Measured properties

ZnO (with Pt) by measurement -> Schottky barrier for electrons 0.701 eV
GaAs (n-type, electrodeposited contact on anodically etched surface, with Pb) by measurement -> Schottky barrier for electrons 0.74 eV
GaAs (n-type, electrodeposited contact on anodically etched surface, with Sn) by measurement -> Schottky barrier for electrons 0.68 eV
ZnSe (n-type; average where reported values spread, with Bi, 300 K) by measurement -> Schottky barrier for electrons 1.14 eV
GaAs (vacuum cleaved, with Ag, 300 K) by measurement -> Schottky barrier for electrons 0.88 eV
SiC (P63mc, film, 3.1e+17 carriers per cm³, 4H, n-type epilayer on Si-face, Ti-Au contact, with Ti) by measurement -> Schottky barrier for electrons 0.88 eV
GaAs ((100) face, n-type, chemically etched surface, with Pd, 300 K) by measurement -> Schottky barrier for electrons 0.82 eV
GaAs ((100) face, 3e+15 carriers per cm³, n-type, thick Ga film, with Ga) by measurement -> Schottky barrier for electrons 0.99 eV
InSb ((110) face, n-type, atomically clean or etched surface, with Ag, 77 K) by measurement -> Schottky barrier for electrons 0.18 eV
InP (n-type, with Al) by measurement -> Schottky barrier for electrons 0.51 eV
GaAs ((110) face, n-type, metal deposited as atoms, Fermi level below CBM, with Ti, 298 K) by measurement -> Schottky barrier for electrons 0.73 eV
GaP (n-type, chemically etched surface, with Au, 300 K) by measurement -> Schottky barrier for electrons 1.34 eV
Si ((111) face, epitaxial Al, same for type-A and type-B, with Al) by measurement -> Schottky barrier for electrons 0.71 eV
SiC (P63mc, film, 4H, 18 nm Ni/Ti contact, before irradiation, 298 K) by measurement -> Schottky barrier for electrons 1.49 eV
InP (vacuum-cleaved surface, with Cu, 77 K) by measurement -> Schottky barrier for electrons 0.5 eV
CdS (P63mc, wurtzite, n-type, with Au) by measurement -> Schottky barrier for electrons 0.76 eV